Measured properties

As measured, BaBiO3 (C2/m, type 2 polymorph, monoclinic I2/m, Bi1-O2 bond, for Bi-O, 298 K) is found to have a bond length of 2.209 Å. As measured, BeY2O4 (for Y-O) is found to have a bond length of 2.29 Å. ICl (α, one of two inequivalent molecules, for I-Cl) was studied experimentally, and its bond length equals 2.44 Å. K2OsO2Cl4 (I4/mmm, tetragonal, for Os-O) was studied experimentally, and its bond length equals 1.75 Å. UPd2Ge2 (I4/mmm, ThCr2Si2 type, for U-Pd) was studied experimentally, and its bond length equals 3.309 Å. Ni3B7O13Br (Pca21, orthorhombic boracite, for Ni-Br) was studied experimentally, and its bond length equals 2.66 Å. Y3Fe5O12 (Ia-3d, garnet, octahedral Fe site, for Fe-O) was studied experimentally, and its bond length equals 2.013 Å. As measured, Te3Cl2 (P21/c, between unsubstituted Te atoms, for Te-Te) is found to have a bond length of 2.76 Å. As measured, Rb2WO4 (C2/m, powder, for W-O) is found to have a bond length of 1.775 Å. As measured, Fe7W6 (R-3m, μ, shortest Fe-W distance, for Fe-W) is found to have a bond length of 2.57 Å. Hg4Cl2O2 (monoclinic, Hg(3)-Hg(3), for Hg-Hg) was studied experimentally, and its bond length equals 2.66 Å. Ca10Si18O46(H2O)18 (okenite, average over Ca-O polyhedra, refined structure, for Ca-O) was studied experimentally, and its bond length equals 2.394 Å.